Experimental results

CoCl2 (fit above 400 K) | experimental | Curie-Weiss temperature -48 K
NpAs (Fm-3m, NaCl type) | experimental | Curie-Weiss temperature 190 K
(Ni0.98Fe0.02)79P13B8 (amorphous, from high-temperature susceptibility, corrected for Ni79P13B8 matrix) | experimental | Curie-Weiss temperature 45 K
RbMnCl3 (130 to 300 K) | experimental | Curie-Weiss temperature -193 K
URu2Si2 (I4/mmm, ThCr2Si2 type, along c) | experimental | Curie-Weiss temperature -65 K
CoCl2 (rhombohedral) | experimental | Curie-Weiss temperature 38.1 K
Cs2MnCl4 (alpha, orthorhombic) | experimental | Curie-Weiss temperature -4 K
Gd0.537Au0.463 (amorphous) | experimental | Curie-Weiss temperature 109 K
CoSO4 (Cmcm, α) | experimental | Curie-Weiss temperature -47 K
EuS (Fm-3m, NaCl structure) | experimental | Curie-Weiss temperature 21 K
DyCu4Ag (F-43m, polycrystal, AuBe5 type) | experimental | Curie-Weiss temperature 20 K
MnSnO3 (R-3c, powder, corundum, high-pressure phase, fit above 50 K) | experimental | Curie-Weiss temperature -190 K